composition & method & Knoop hardness [kgf/mm²] \\
\hline
TiC (film, approximate, 10 gf load, plasma CVD coating on Stellite 6B deposited at 650 °C) & experiment & 3000 \\
TiB2 (HK0.1, 298 K) & experiment & 2600 \\
Al2O3 (R-3c, corundum, ruby (Cr-doped), Verneuil, indenter axis parallel to c, after thermal treatment, along c) & experiment & 2730 \\
TiC ((111) face, 500 g load, along [110]) & experiment & 2190 \\
VC (473 K) & experiment & 1700 \\
TiO2 (P42/mnm, rutile, along c) & experiment & 910 \\
SiO2 (amorphous, fused silica, 298 K) & experiment & 500 \\
SiB6 & experiment & 1910 \\
SiC & experiment & 2700 \\
Al0.5Ga0.5Sb (polycrystal) & experiment & 335 \\
Pu2C3 (cubic) & experiment & 700 \\
AgCl (rocksalt) & experiment & 9.5 \\